Measured properties

Researchers measured Kr (cubic, 89 K) and found that its unit cell is a = 5.706 Å.
Researchers measured SnF4 (I4/mmm, tetragonal) and found that its unit cell is a = 4.05 Å, c = 7.93 Å.